Laboratory data

compound	bond length (measured) [Å]
PaBr5 (P21/c, β, shortest of five Pa-Br distances, for Pa-Br)	2.5
LiF (cation-anion distance, half the cubic cell edge, for Li-F)	2
Cl (orthorhombic, measured below 0 C, for Cl-Cl)	2
Hg2I2 (low accuracy, for Hg-I)	2.7
Rh2O3 (R-3c, I, corundum, shorter of two Rh-O distances, for Rh-O, 298 K)	2
RbH3(SeO3)2 (P212121, I, O(3)-H(3) covalent bond, for O-H, 298 K)	1.1
Al2SiO5 (Pnnm, andalusite, mean, octahedral Al1 site, for Al-O)	1.9
Na3AsS3 (for As-S)	2.2